By experiment, one obtains for Tl2Ba2Ca4Cu5O14 a superconducting temperature of 105 K. By experiment, one obtains for Tl2Ba2CaCu2O8 (oxygen excess delta, optimum Tc) a superconducting temperature of 119 K. By experiment, one obtains for Tl1.1Ba2Ca0.9Cu2.1O7.1 (Tl-1212) a superconducting temperature of 80 K. Measurements on Nd1.85Ce0.15CuO4 (I4/mmm, T', onset, slightly oxygen deficient (O4-y)) yield a superconducting temperature of 22 K.